Laboratory data

GaP (dilute 129I impurity from implanted 129mTe, as-implanted non-substitutional site, for I, 4.2 K) | lab-measured | quadrupole splitting 3.1 mm/s
Fe(OH)3 (site 1 (486 kOe site), magnetically ordered, for Fe, 4.2 K) | lab-measured | quadrupole splitting 0.51 mm/s
LiFePO4 (triphylite, natural mineral, high-spin Fe(II), for Fe) | lab-measured | quadrupole splitting 2.9 mm/s
FeO(OH) (goethite, size of 2 epsilon shift in magnetically ordered sextet, printed negative, for Fe, 77 K) | lab-measured | quadrupole splitting 0.24 mm/s